- KGe (cP64, for Ge-Ge): bond length (measured) 2.56 Å
- Fe2.4C (ε, octahedral coordination, for Fe-Fe): bond length (measured) 2.73 Å
- TlBr (for Tl-Br): bond length (measured) 3.46 Å
- Co2SiO4 (Pnma, olivine (α), average over polyhedra, for Co-O, 298 K): bond length (measured) 2.134 Å
- Ca4(Si2O6)(CO3)(OH)2 (fukalite, MDO1 polytype, average over silicate tetrahedra, for Si-O): bond length (measured) 1.617 Å
- La (Im-3m, γ, bcc, high-temperature phase, stable above 868 C, for La-La): bond length (measured) 3.69 Å
- S(SCN)2 (for S-S): bond length (measured) 2.12 Å
- KAgCO3 (mean Ag-O distance, for Ag-O): bond length (measured) 2.42 Å
- K2Ba3(P2O7)2 (Pmn21, shortest K-O distance, partially occupied split K site, for K-O, 296 K): bond length (measured) 2.47 Å
- Sn0.8Mo6Se8 (R-3, rhombohedral, shortest intracluster distance, within Mo3 triangle, for Mo-Mo): bond length (measured) 2.68 Å
- Co (Fm-3m, ccp, for Co-Co): bond length (measured) 2.5 Å
- Li6WN4 (P42/nmc, fluorite-derived, Li(1) site, mean over 4 neighbours, for Li-N): bond length (measured) 2.09 Å
- Co2P2O7 (α, mean over all PO4 tetrahedra, for P-O): bond length (measured) 1.534 Å
- Ir (ccp, for Ir-Ir): bond length (measured) 2.71 Å
- Xe (fcc, for Xe-Xe, 92 K): bond length (measured) 4.41 Å
- NiZr (amorphous, for Ni-Zr): bond length (measured) 2.73 Å
- Li2NbF6 (P-31m, powder, Li2ZrF6 type, for Nb-F): bond length (measured) 2.02 Å
- K2CuF4 (shortest bond of Jahn-Teller distorted octahedron, for Cu-F): bond length (measured) 1.86 Å
- K2Si4O9 (wadeite-type, tetrahedral Si(1)-O(1), for Si-O): bond length (measured) 1.58 Å
- K3UF7 (for U-F): bond length (measured) 2.26 Å
- Cu2GeO4 (I41/amd, hausmannite type, for Ge-O): bond length (measured) 1.78 Å
- KNbO3 (perovskite, for Nb-O): bond length (measured) 2.01 Å
- Sn3O(OH)2SO4 (mean, 3-coordinate Sn site, for Sn-O): bond length (measured) 2.13 Å
- NaAlSi3O8 (high albite, mean over T1m tetrahedron, disordered Si/Al, Amelia, for (Si,Al)-O): bond length (measured) 1.644 Å